Experimental results

Experiment gives HgBa2CaCu2O6 (approximate maximum value, annealed in O2) a superconducting temperature of 127 K.
Experiments find that PbMo6Se8 (Chevrel phase) has a superconducting temperature of 3.6 K.
Experiment gives (Cu0.5C0.5)Ba2Ca2Cu3O9 ((Cu,C)-1223, synthesised under high pressure) a superconducting temperature of 67 K.
Experiment gives Hg0.7Cr0.3Sr2CuO4.8 (polycrystal, 1201, onset, nominal starting composition, high-pressure synthesised) a superconducting temperature of 58 K.